Values from experiment

## Fe80Ga20 (Im-3m, A2, approximate)
Measured results
Curie temperature: 660 °C

## Mn0.62Zn0.38Fe2O4 (ferrimagnetic, Zn content approximate)
Measured results
Curie temperature: 172 °C

## PtCo (film, tetragonal, sputtered, annealed at 600 C)
Measured results
Curie temperature: 400 °C

## CrO2
Measured results
Curie temperature: 113.5 °C

## Fe2O3 (γ, spinel)
Measured results
Curie temperature: 575 °C

## MgFe2O4 (spinel, fraction 0.27 of A sites occupied by Mg)
Measured results
Curie temperature: 325 °C

## Co (fcc)
Measured results
Curie temperature: 1160 °C

## Ni
Measured results
Curie temperature: 354.4 °C

## CoFe2O4 (Fd-3m, ceramic, spinel, sintered 1450 C 10 min, 80% dense)
Measured results
Curie temperature: 519 °C

## Mn0.64Zn0.48Fe1.88O4.02
Measured results
Curie temperature: 73.8 °C

## Fe0.65Ni0.35 (fcc, Invar, 36 wt% Ni)
Measured results
Curie temperature: 232 °C

## CaFe4O7 (ceramic, 1.7 mol% Y2O3 added)
Measured results
Curie temperature: 107 °C

## Mn3AlC (perovskite, varies with Mn/Al ratio)
Measured results
Curie temperature: 15 °C

## MgMn0.45Fe1.4Sn0.15O4 (Fd-3m, ceramic, spinel)
Measured results
Curie temperature: 160 °C

## Ni
Measured results
Curie temperature: 358.2 °C

## Fe (bcc)
Measured results
Curie temperature: 780 °C

## Y2.66Gd0.34Fe4.19Al0.67Mn0.09O12 (Ia-3d, ceramic, garnet, sintered 3 h)
Measured results
Curie temperature: 186 °C

## Fe0.61Co0.39 (40 wt% Co)
Measured results
Curie temperature: 980 °C

## Fe0.6Ni0.4
Measured results
Curie temperature: 330 °C

## Ni
Measured results
Curie temperature: 365 °C

## FeCo (Pm-3m, ordered cubic, CsCl type)
Measured results
Curie temperature: 980 °C

## Li0.51Zn0.2Ti0.2V0.01Fe2.08O4 (ceramic, spinel)
Measured results
Curie temperature: 498 °C

## Ni (99% Ni)
Measured results
Curie temperature: 360 °C

## BaFe10.8Co0.6Zr0.6O19 (powder, M-type hexaferrite, treated at 1070 C)
Measured results
Curie temperature: 333 °C